Laboratory data

In the laboratory, KGd(WO4)2 (C2/c, at 1027 nm, Yb-doped, greatest principal value) shows a refractive index of 2.062.
According to lab measurements, CdS (at 10600 nm, along c, 293 K) has a refractive index of 2.225.
In the laboratory, HgGa2S4 (at 632.8 nm, in the basal plane, 298 K) shows a refractive index of 2.589.
In the laboratory, CaCO3 (average over directions, 293 K) shows a refractive index of 1.59.
According to lab measurements, Mg3(AsO4)2(H2O)8 (at 589 nm, hoernesite) has a refractive index of 1.571.
In the laboratory, (NH4)2Ni(SO4)2(H2O)6 (P21/c, at 589 nm, nickel-boussingaultite, middle principal value) shows a refractive index of 1.494.
According to lab measurements, Na4Al3Si3O12Cl (sodalite, mean value, visible light) has a refractive index of 1.48.
In the laboratory, UO2Pb2(CO3)3 (at 589 nm, middle principal value) shows a refractive index of 1.905.